The energy gap of cerium nickel borocarbide (CeNi2B2C) is 0 eV, as it is metallic. The energy gap of lithium triborate (LiB3O5) is approximately 7.78 eV.